Values from experiment

By experiment, one obtains for NpBe13 (Fm-3c, polycrystal, NaZn13 type) a unit cell of a = 10.25 Å.
By experiment, one obtains for K2MnF6 (P-3m1, trigonal, K2GeF6 type, preliminary determination) a unit cell of a = 5.71 Å, c = 4.65 Å.
By experiment, one obtains for IrP2 (arsenopyrite, 298 K) a unit cell of b = 5.79 Å.
Measurements on KTbGeS4 (monoclinic) yield a unit cell of a = 6.47 Å, b = 6.64 Å, c = 8.62 Å.
By experiment, one obtains for Eu2FeSbO7 (Fd-3m, pyrochlore) a unit cell of a = 10.3 Å.
By experiment, one obtains for Ho2Co7B3 (P6/mmm, 298 K) a unit cell of c = 12.85 Å.
By experiment, one obtains for ZnAl2Te4 (I-4, defect chalcopyrite, structure assignment uncertain, 298 K) a unit cell of a = 5.9 Å, c = 12.05 Å.
Measurements on NdGaO3 (pseudocubic perovskite cell, substrate) yield a unit cell of a = 3.86 Å.
By experiment, one obtains for EuCO3 (aragonite) a unit cell of a = 5.1 Å, b = 8.42 Å, c = 6.03 Å.
Measurements on PbFe3(PO4)(SO4)(OH)6 (corkite) yield a unit cell of a = 7.28 Å.
Measurements on UAl8Fe4 (I4/mmm, ThMn12 type) yield a unit cell of c = 5.04 Å.
By experiment, one obtains for UO3 (α, hexagonal) a unit cell of a = 3.96 Å, c = 4.16 Å.